Measurements on GaAs (cubic, 298 K) yield a zone-centre TO phonon of 268.3 cm⁻¹.
By experiment, one obtains for Si a zone-centre TO phonon of 523.9 cm⁻¹.
By experiment, one obtains for RbBr (Fm-3m, NaCl type) a zone-centre TO phonon of 90 cm⁻¹.
Measurements on CdTe0.9Se0.1 (local mode of Se, not main mode, 293 K) yield a zone-centre TO phonon of 172.2 cm⁻¹.